Measured properties

Experiments find that Na2CaSi10Al4O28(H2O)20 (at 589 nm, faujasite) has a refractive index of 1.48.